Laboratory data

Ti (P63/mmc, polycrystal, α, commercially pure) by measurement -> Young's modulus 106.3 GPa
BN (hexagonal, atomically thin, 1 to 9 layers, in the basal plane) by measurement -> Young's modulus 865 GPa
Hf0.25Zr0.75NiSn0.99Sb0.01 (polycrystal, half-Heusler, n-type, nanograined bulk) by measurement -> Young's modulus 186.5 GPa
SiO2 (amorphous, fused quartz) by measurement -> Young's modulus 72.67 GPa